PbS (cubic) | measured | electronic permittivity 17.2
ZnO (P63mc, wurtzite, bulk, along c) | measured | electronic permittivity 3.72
PbTe (5e+17 carriers per cm³, p-type, 373 K) | measured | electronic permittivity 32.6
Sb2S3 (in the basal plane, 90 K) | measured | electronic permittivity 7.2
Si (diamond) | measured | electronic permittivity 11.7
RbF (square of refractive index, labelled sodium D line) | measured | electronic permittivity 1.95
CdS (F-43m, zincblende) | measured | electronic permittivity 5.27
KF (Fm-3m, rocksalt, long-wavelength electronic) | measured | electronic permittivity 1.84
ZnSiP2 (along c, 300 K) | measured | electronic permittivity 9.68
InN (P63mc, film, wurtzite, extrapolated to zero photon energy, n-type, sample with highest electron concentration, in the basal plane) | measured | electronic permittivity 7.61
AgBr (Fm-3m, rock salt) | measured | electronic permittivity 5
MnS (α) | measured | electronic permittivity 6.2